Experiments find that MgCl2(H2O)6 (at 589 nm, monoclinic, middle principal value, 298 K) has a refractive index of 1.507.